{"formula": "PrCoGa4 (YNiAl4 type)", "source": "lab-measured", "unit cell": "a = 4.156 Å, b = 15.862 Å, c = 6.504 Å"}
{"formula": "Na0.5Ca0.5Al1.5Si2.5O8 (plagioclase, synthetic, triclinic)", "source": "lab-measured", "unit cell": "a = 8.178 Å, b = 12.87 Å, c = 7.102 Å"}
{"formula": "HgI2 (yellow, HgBr2 type, orthorhombic)", "source": "lab-measured", "unit cell": "c = 13.872 Å"}
{"formula": "YBa2Cu3O6 (tetragonal, nominal formula)", "source": "lab-measured", "unit cell": "a = 3.857 Å, c = 11.819 Å"}
{"formula": "KAlSiO4 (P63, kalsilite, 298 K)", "source": "lab-measured", "unit cell": "a = 5.16 Å, c = 8.703 Å"}
{"formula": "Pu2O2S (P-3m1, A-type rare earth oxide)", "source": "lab-measured", "unit cell": "a = 3.927 Å, c = 6.768 Å"}
{"formula": "BaTe (Fm-3m, rock-salt, 298 K)", "source": "lab-measured", "unit cell": "a = 6.99 Å"}
{"formula": "TlO1.53 (Ia-3, cubic, D5_3 type)", "source": "lab-measured", "unit cell": "a = 10.537 Å"}
{"formula": "SmBa2Cu3O7 (orthorhombic)", "source": "lab-measured", "unit cell": "a = 3.855 Å, b = 3.899 Å, c = 11.721 Å"}
{"formula": "KBeF3", "source": "lab-measured", "unit cell": "a = 4.53 Å, b = 5.53 Å, c = 12.22 Å"}
{"formula": "Sn20.5As22I8 (face-centred cubic superstructure, F23 or Fm-3)", "source": "lab-measured", "unit cell": "a = 22.184 Å"}
{"formula": "WN (delta, hexagonal)", "source": "lab-measured", "unit cell": "a = 2.893 Å, c = 2.826 Å"}
{"formula": "YbNiB4 (YCrB4 type, 298 K)", "source": "lab-measured", "unit cell": "c = 3.385 Å"}
{"formula": "BaFe12O19 (P63/mmc, magnetoplumbite (M type), 298 K)", "source": "lab-measured", "unit cell": "a = 5.88 Å, c = 23.2 Å"}
{"formula": "Sn (α (grey tin))", "source": "lab-measured", "unit cell": "a = 6.491 Å"}
{"formula": "Ta0.75V0.25 (Im-3m, A2)", "source": "lab-measured", "unit cell": "a = 3.254 Å"}
{"formula": "KNa(SO4) (aphthitalite, P3m)", "source": "lab-measured", "unit cell": "a = 5.607 Å, c = 7.177 Å"}
{"formula": "ScI3 (R-3, BiI3 type)", "source": "lab-measured", "unit cell": "a = 7.135 Å, c = 20.36 Å"}
{"formula": "Rb2TiBr6 (Fm-3m, powder, K2PtCl6 type)", "source": "lab-measured", "unit cell": "a = 10.39 Å"}
{"formula": "ThC (Fm-3m, NaCl type)", "source": "lab-measured", "unit cell": "a = 5.338 Å"}
{"formula": "Pb2Mn2(Si2O7)O2 (kentrolite)", "source": "lab-measured", "unit cell": "a = 7.006 Å, b = 11.059 Å, c = 9.997 Å"}
{"formula": "Pb4Cu(SO4)(OH)8 (elyite)", "source": "lab-measured", "unit cell": "a = 14.248 Å, b = 5.768 Å"}
{"formula": "CsBSi2O6 (Ia-3d, pollucite-type, cubic, possibly Cs-deficient, vacancies on Cs sites)", "source": "lab-measured", "unit cell": "a = 13.009 Å"}
{"formula": "CoPt3 (Pm-3m, ordered Cu3Au type)", "source": "lab-measured", "unit cell": "a = 3.831 Å"}
{"formula": "KrF2 (solid, tetragonal)", "source": "lab-measured", "unit cell": "c = 5.831 Å"}
{"formula": "Mn0.88Ti0.12O (Fm-3m, NaCl type)", "source": "lab-measured", "unit cell": "a = 4.459 Å"}
{"formula": "Mg2SiO4 (forsterite)", "source": "lab-measured", "unit cell": "a = 6 Å, b = 4.78 Å, c = 10.28 Å"}
{"formula": "DyHg2 (P-3m1, CeCd2 type)", "source": "lab-measured", "unit cell": "a = 4.816 Å, c = 3.466 Å"}
{"formula": "Yb (β, bcc, above 792 C)", "source": "lab-measured", "unit cell": "a = 4.44 Å"}
{"formula": "Be2Ti (Fd-3m, C15)", "source": "lab-measured", "unit cell": "a = 6.45 Å"}
{"formula": "Ba0.58Ti2.84Al1.16O8 (hollandite, tetragonal)", "source": "lab-measured", "unit cell": "a = 9.946 Å, c = 2.923 Å"}
{"formula": "FeNb3Se10", "source": "lab-measured", "unit cell": "a = 9.213 Å, b = 3.477 Å, c = 10.299 Å"}